Ca2(H2O)8Al4Si12O32 (yugawaralite) | lab-measured | unit cell b = 13.972 Å, c = 10.039 Å